compound, source, refractive index
"CaMgAsO4F (Cc, at 589 nm, tilasite, greatest principal value)", measured, 1.675
"Na2Fe2Al(PO4)3 (at 589 nm, wyllieite, middle principal value)", measured, 1.691